In the laboratory, Sr shows a heat of fusion of 8.3 kJ/mol. According to lab measurements, TeO2 has a heat of fusion of 29.52 kJ/mol. According to lab measurements, B has a heat of fusion of 50.2 kJ/mol. According to lab measurements, NaOH (cubic) has a heat of fusion of 6.36 kJ/mol. According to lab measurements, CaF2 (fluorite) has a heat of fusion of 29.7 kJ/mol. According to lab measurements, BaBr2 has a heat of fusion of 31.92 kJ/mol. In the laboratory, Li2SiO3 (Cmc21, orthorhombic) shows a heat of fusion of 30.1 kJ/mol. In the laboratory, CoCl2 shows a heat of fusion of 38 kJ/mol. According to lab measurements, FeF2 has a heat of fusion of 50 kJ/mol. In the laboratory, TeO2 shows a heat of fusion of 29.5 kJ/mol. According to lab measurements, CoF2 has a heat of fusion of 59 kJ/mol. In the laboratory, Fe shows a heat of fusion of 14.895 kJ/mol. According to lab measurements, K2CrO4 (hexagonal) has a heat of fusion of 28.87 kJ/mol. According to lab measurements, SnI2 (C2/m) has a heat of fusion of 18 kJ/mol. According to lab measurements, Pb has a heat of fusion of 4.86 kJ/mol. In the laboratory, Pt shows a heat of fusion of 21.6 kJ/mol. In the laboratory, Na5Pb2 shows a heat of fusion of 49.8 kJ/mol. In the laboratory, Y shows a heat of fusion of 11 kJ/mol. According to lab measurements, AlCl3 (trigonal) has a heat of fusion of 35.56 kJ/mol. In the laboratory, Li2SO4 shows a heat of fusion of 7.7 kJ/mol. In the laboratory, Mg3Bi2 shows a heat of fusion of 106 kJ/mol. According to lab measurements, Ca2P2O7 (β) has a heat of fusion of 100.8 kJ/mol. In the laboratory, Ru shows a heat of fusion of 38.3 kJ/mol. According to lab measurements, Si (Fd-3m, diamond) has a heat of fusion of 46.5 kJ/mol. According to lab measurements, Ni (Fm-3m, fcc) has a heat of fusion of 17.48 kJ/mol. In the laboratory, Ho shows a heat of fusion of 12.4 kJ/mol. According to lab measurements, Sr(NO3)2 has a heat of fusion of 49 kJ/mol. According to lab measurements, Sm has a heat of fusion of 8.91 kJ/mol. According to lab measurements, Sb (R-3m, α-As type) has a heat of fusion of 19.874 kJ/mol. According to lab measurements, BaCl2 has a heat of fusion of 15.9 kJ/mol. In the laboratory, Cu2O shows a heat of fusion of 65.6 kJ/mol. According to lab measurements, Zn3Sb2 has a heat of fusion of 50.6 kJ/mol.